compound, source, static permittivity
"EuO (temperature doubtful, printed as about 20 K)", measured, 24
PbI2, measured, 20.8
ZrSiO4, measured, 13
"Ba2La3Ti3TaO15 (ceramic, at microwave frequencies)", measured, 45.4
"LiAlSi2O6 (ceramic, spodumene)", measured, 6
PbS (77 K), measured, 184
"Ba2NaNb5O15 (along x, 303 K)", measured, 246
"NiFe2O4 (at 4.5 GHz, lossy (imaginary part 3.52), 298 K)", measured, 13.4
"HfO2 (film, monoclinic, no anneal)", measured, 19
"Al2O3 (along a, 298 K)", measured, 9.34
"SiO2 (quartz, mechanically free (constant stress), along a)", measured, 4.5
EuS, measured, 11.1
"LiGaO2 (mm2, clamped, along c)", measured, 8.5
"Nd2BaCuO5 (ceramic, microwave frequency (GHz))", measured, 17.6
InN, measured, 10.5
"Ba0.42Sr0.58Ti0.7Ga0.15Ta0.15O3 (ceramic, at 2.49 GHz, 88% dense)", measured, 236.9
(Ba0.96Ca0.04)(Ti0.95Zr0.05)O3 (at 1 kHz), measured, 2070
"CuSbS2 (at 10 GHz, along chain axis, 295 K)", measured, 100
"Ta2O5 (amorphous, film, approximate, slightly oxygen-deficient)", measured, 23
"PbSe (from infrared data, 298 K)", measured, 280
"BaSm0.5Nb0.5O3 (ceramic, microwave frequency)", measured, 43
Ba3MgNbSbO9 (at 6.7 GHz), measured, 16.3
"Mg4Ta2O9 (ceramic, at microwave frequency)", measured, 14
"BaTi4O9 (ceramic, at 1 MHz, 253 K)", measured, 33.4